Values from experiment

According to lab measurements, GaAs (deduced from exciton absorption edge shape, optical absorption, 21 K) has a band gap of 1.52 eV.
In the laboratory, MgO shows a band gap of 7.2 eV.